Values from experiment

Task: give the experimental result for BeO (ceramic, refractory beryllia, 273.2 K).
Answer: thermal conductivity 300 W/(m K)